Values from experiment

As measured, Ca2Al(PO4)2OH (at 589 nm, least principal value) is found to have a refractive index of 1.662.
As measured, NaCa2Mg5Si7BO22F2 (at 589 nm, greatest principal value) is found to have a refractive index of 1.605.
As measured, ZnO (at 589 nm, zincite) is found to have a refractive index of 2.008.
As measured, BaF2 (at 10600 nm) is found to have a refractive index of 1.396.
Fe3Al2Si3O12 (at 589 nm, almandite garnet) was studied experimentally, and its refractive index equals 1.83.
As measured, SiO2 (median index) is found to have a refractive index of 1.55.
Zn2SiO4 (at 589 nm, biaxial form, greatest principal value) was studied experimentally, and its refractive index equals 1.703.
As measured, BaAl2(PO4)2(OH)2 (at 589 nm, jagowerite, single value) is found to have a refractive index of 1.693.